Experiments find that CaCO3 (R-3c, calcite, in the basal plane, 373 K) has a thermal conductivity of 3.6 W/(m K). Experiment gives CaB6 (cubic) a thermal conductivity of 39 W/(m K). Experiments find that Bi0.5Sb1.5Te3 (polycrystal, lattice part, liquid-phase compacted with dense dislocation arrays, 320 K) has a thermal conductivity of 0.33 W/(m K). Experiments find that Fe (Armco iron (commercial purity), mean of 10 measurements, 311 K) has a thermal conductivity of 73 W/(m K). Experiments find that Hf (with 2 at% Zr, 723 K) has a thermal conductivity of 21 W/(m K). Experiment gives Be (smoothed by polynomial fit in temperature, 1000 K) a thermal conductivity of 96 W/(m K). Experiments find that Ir (273 K) has a thermal conductivity of 160 W/(m K). Experiment gives PbSe (lattice part, approximate) a thermal conductivity of 1.7 W/(m K). Experiments find that CaCO3 (R-3c, calcite, along c, 250 K) has a thermal conductivity of 6.2 W/(m K). Experiments find that NaCl (rock-salt, 273 K) has a thermal conductivity of 7 W/(m K). Experiment gives AlN (ceramic, 99.9% purity, zero open porosity) a thermal conductivity of 90 W/(m K). Experiment gives BeO (P63mc, wurtzite, 373 K) a thermal conductivity of 220 W/(m K). Experiments find that Pb (76 K) has a thermal conductivity of 40 W/(m K). Experiment gives VN a thermal conductivity of 11 W/(m K). Experiment gives Nb (298 K) a thermal conductivity of 50 W/(m K). Experiment gives PbSe (6.4e+17 carriers per cm³, n-type, Cu doped, 80 K) a thermal conductivity of 5 W/(m K).